| formula | shear modulus [GPa], lab-measured |
|---|---|
| W (approximate typical value) | 150 |
| Ag (along [111]) | 19.319 |
| NaCl (Fm-3m, halite, Voigt-Reuss-Hill average, 298 K) | 14.4 |
| Ni (99.7% purity, 873 K) | 66 |
| Pt | 62 |
| Sn (polycrystal) | 16.55 |
| Fe0.91Si0.09 (cubic, Hill average from single-crystal moduli, 298 K) | 80.1 |
| Be (P63/mmc, polycrystal, hcp, hot extruded from powder, textured, 298 K) | 145 |